compound & method & unit cell \\
\hline
Pb3P4O13 & experiment & a = 7.826 Å, b = 7.338 Å, c = 10.206 Å \\
Eu2O3 (monoclinic) & experiment & a = 14.11 Å, b = 3.602 Å, c = 8.808 Å \\
Ir2P (Fm-3m, powder, C1) & experiment & a = 5.543 Å \\
Na0.44Bi0.44Ca0.12Ti0.88Hf0.12O3 (R3c, ceramic, rhombohedral perovskite R3c, nominal composition, coexisting with P4bm phase, 298 K) & experiment & a = 5.495 Å, c = 13.502 Å \\
PbNbS3 (orthorhombic) & experiment & b = 5.79 Å \\
W (α-W, bcc) & experiment & a = 3.165 Å \\
CuS (covellite, hexagonal) & experiment & a = 3.8 Å, c = 16.43 Å \\
NaSr2CrF8 & experiment & a = 7.739 Å, b = 6.276 Å, c = 14.827 Å \\
KTiMn2Fe2(PO4)4(OH)3(H2O)15 (matveevite) & experiment & a = 12.42 Å, b = 20.52 Å, c = 10.52 Å \\
Sr8Ga11.95Si34.05 (Pm-3n, powder, type I clathrate, 298 K) & experiment & a = 10.423 Å \\
SrNa4Si8O19(H2O)4 (TR10, rhodesite series) & experiment & a = 22.41 Å, b = 7.029 Å, c = 13.314 Å \\
CoMnSb (C1) & experiment & a = 5.899 Å \\
PbSe (Fm-3m, NaCl (B1) type) & experiment & a = 6.128 Å \\
CaSO4(H2O)2 (gypsum) & experiment & a = 6.52 Å, b = 15.18 Å, c = 6.29 Å \\
KClO4 (BaSO4 type, form stable below 295 C) & experiment & a = 8.83 Å, b = 5.65 Å, c = 7.24 Å \\
PrVO3 (perovskite, pseudocubic cell) & experiment & a = 3.89 Å \\
Be (bcc, high-temperature phase, stable above 1254 C) & experiment & a = 2.55 Å \\
Cs3Cr2Cl9 (hexagonal, K3W2Cl9-related) & experiment & a = 7.22 Å, c = 17.93 Å \\
Ga (orthorhombic) & experiment & a = 4.51 Å, b = 7.64 Å, c = 4.51 Å \\
Ca4La6(SiO4)6(OH)2 (apatite, fired in air, OH content disputed) & experiment & a = 9.63 Å, c = 7.124 Å \\
Co (Fm-3m, fcc, foil, fitted with fcc structure) & experiment & a = 3.537 Å \\
Ag0.82La3SnS7 (hexagonal, 533 K) & experiment & a = 10.408 Å, c = 6.05 Å \\
Cu2MnGeSe4 (orthorhombic) & experiment & b = 6.857 Å \\
Cr2N (P-31m) & experiment & a = 4.75 Å, c = 4.43 Å \\
MgGeP2 (ZnS type, cubic) & experiment & a = 5.652 Å \\
Au0.70Cu0.12In0.18 (P63/mmc, powder, hcp ζ, quenched from 475 °C, 303 K) & experiment & a = 2.881 Å, c = 4.742 Å \\
Ag0.7Pb18SbTe20 (polycrystal, cubic) & experiment & a = 6.455 Å \\
NaFeGe2O6 (pyroxene, aegirine type) & experiment & a = 10.01 Å, b = 8.94 Å, c = 5.52 Å \\
Sc2Ni21B6 (Fm-3m, 298 K) & experiment & a = 10.585 Å \\
La0.91Ce0.09FeO3 (powder, orthorhombic perovskite) & experiment & a = 5.562 Å, b = 7.848 Å, c = 5.553 Å \\
Zr(Al0.25Co0.75)2 (P63/mmc, C14) & experiment & a = 5.025 Å, c = 8.109 Å \\
Pb9Cu8Ag3Cl21(OH)16(H2O)2 (boleite, isometric (cubic) interpretation) & experiment & a = 15.4 Å \\